Q: What band gap has been measured for ZrO2 (cubic)?
A: 5.7 eV.

Q: What band gap has been measured for GaP (0 K)?
A: 2.3 eV.

Task: give the experimental result for CdS (wurtzite, direct, T up to about 10 K, 10 K).
Answer: band gap 2.6 eV

Task: give the experimental result for ZnS (hexagonal, direct).
Answer: band gap 3.7 eV